[experimental] Pr (first of two listed values): density = 6.782 g/cm³
[experimental] SrCrF4 (I-4c2): density = 4.11 g/cm³
[experimental] N2H6SO4 (280 K): density = 2.016 g/cm³
[experimental] Zr (Im-3m, β (bcc), 1136 K): density = 6.36 g/cm³
[experimental] Al2Si2O5(OH)4 (nacrite, specific gravity): density = 2.6 g/cm³
[experimental] NH4H2PO4 (ADP): density = 1.8 g/cm³
[experimental] Sb2S3 (stibnite, printed as specific gravity of mineral): density = 4.6 g/cm³
[experimental] Ag1.55Cu0.45S (II, cubic, 389 K): density = 6.736 g/cm³
[experimental] In2S: density = 5.9 g/cm³
[experimental] NaSr3Al3F16 (metajarlite): density = 3.78 g/cm³
[experimental] Pt0.8234Ru0.1766: density = 19.9 g/cm³
[experimental] AlB12 (P43212, α): density = 2.55 g/cm³